According to lab measurements, KCl (Fm-3m, sylvite) has a unit cell of a = 6.28 Å.
According to lab measurements, La0.5Ho1.5PbSi2S8 (trigonal) has a unit cell of a = 8.89 Å, c = 26.18 Å.
In the laboratory, Fe3B7O13Cl (R3c, congolite) shows a unit cell of a = 8.61 Å, c = 21.07 Å.
According to lab measurements, Mg3B7O13Cl (boracite (orthorhombic)) has a unit cell of a = 8.54 Å, b = 8.54 Å, c = 12.07 Å.
In the laboratory, Pb2(TeO3)(SO4) (adanite, monoclinic) shows a unit cell of b = 10.73 Å.
In the laboratory, HgSe (cubic) shows a unit cell of a = 6.09 Å.
According to lab measurements, K2MoO2F4(H2O) has a unit cell of a = 6.21 Å, b = 6.19 Å, c = 18.08 Å.
According to lab measurements, Li2SnS3 (monoclinic) has a unit cell of a = 6.4 Å, b = 11.09 Å, c = 12.4 Å.